| compound | band gap [eV], measured |
|---|---|
| InSb (approximate, 298 K) | 0.2 |
| ZnTe (F-43m, zincblende, direct, 77 K) | 2.4 |
| NaTaO3 (perovskite) | 4.0 |
| ZnSe (bulk, UV-Vis absorption) | 2.7 |
| C (Fd-3m, diamond, 0 K) | 5.3 |
| InSb (bulk, 300 K) | 0.2 |
| AgSbTe2 (Fm-3m, rocksalt) | 0.007 |
| Tl4SnSe4 | 1.5 |